Experimental results

Task: give the experimental result for NH4H2PO4 (at 535 nm, r63, clamped, 298 K).
Answer: Pockels coefficient 4.3 pm/V

Q: What Pockels coefficient has been measured for LiNbO3 (at 633 nm, r33, low frequency (unclamped))?
A: 32 pm/V.

Task: give the experimental result for GaP (r41, 298 K).
Answer: Pockels coefficient 0.97 pm/V

Task: give the experimental result for ZnO (at 633 nm, wurtzite, r13, clamped).
Answer: Pockels coefficient -1.4 pm/V

Q: What Pockels coefficient has been measured for GaAs (cubic, -43m, r41, unclamped, at 3.39 and 10.6 um)?
A: 1.6 pm/V.

Task: give the experimental result for LiTaO3 (R3c, at 633 nm, lithium niobate type, r33, clamped).
Answer: Pockels coefficient 30 pm/V

Task: give the experimental result for ZnTe.
Answer: Pockels coefficient 4 pm/V

Task: give the experimental result for LiNbO3 (at 633 nm, r22 (r222), unclamped, 2% ZrO2-doped, 298 K).
Answer: Pockels coefficient 5 pm/V

Task: give the experimental result for LiNbO3 (at 633 nm, r22, clamped, absolute value, congruent, undoped, 298 K).
Answer: Pockels coefficient 3.9 pm/V

Q: What Pockels coefficient has been measured for LiTaO3 (at 633 nm, r22, clamped)?
A: 1 pm/V.

Task: give the experimental result for KNbO3 (perovskite, orthorhombic mm2, r51).
Answer: Pockels coefficient 105 pm/V

Task: give the experimental result for LiNbO3 (at 632.8 nm, 3m, r33, clamped, congruent Li/Nb=0.972).
Answer: Pockels coefficient 31 pm/V